Experiment gives ZnIn2S4 (polytype III_a) a unit cell of a = 3.873 Å, c = 37.067 Å.
Experiments find that PuIrGa5 (P4/mmm, HoCoGa5 type) has a unit cell of a = 4.324 Å, c = 6.817 Å.
Experiments find that NH4NO3 (III) has a unit cell of a = 7.718 Å.
Experiment gives K6Ti2O7 a unit cell of a = 6.582 Å, b = 9.318 Å, c = 11.269 Å.
Experiment gives SrBi2Ta1.8W0.2O9 (ceramic, sintered at 1100 C) a unit cell of a = 5.51 Å, b = 5.498 Å, c = 25.043 Å.
Experiments find that GdNi2Ge2 (I4/mmm, CeAl2Ga2 type) has a unit cell of a = 4.063 Å, c = 9.783 Å.
Experiments find that Lu2Si2O7 has a unit cell of a = 6.766 Å, b = 8.837 Å, c = 4.712 Å.
Experiments find that LiH (rock-salt) has a unit cell of a = 4.093 Å.